Measurements on GaP (donor, V site, for Se) yield a defect level below the conduction band of 105 meV.

By experiment, one obtains for GaAs (deep acceptor, O on As site (EL-0), for O) a defect level below the conduction band of 825 meV.

Measurements on Si (neutral donor, ground-state binding energy, for Se pair) yield a defect level below the conduction band of 206 meV.

By experiment, one obtains for Ga2O3 (β, donor, for H) a defect level below the conduction band of 20 meV.

Measurements on AlN (P63mc, wurtzite, donor, Al site, effective-mass-like neutral state, for Si) yield a defect level below the conduction band of 64 meV.

Measurements on Si (donor, for Sb) yield a defect level below the conduction band of 43 meV.

Measurements on Si (double donor, neutral state (0/+), ground state, for oxygen thermal donor TDD1) yield a defect level below the conduction band of 69 meV.

Measurements on GaSb (film, deep donor, activation energy, MBE-grown, for S) yield a defect level below the conduction band of 75 meV.